Experimental results

[lab-measured] MnFeP0.5As0.4Si0.1 (on warming, first-order transition, 0.01 T): Curie temperature = 302 K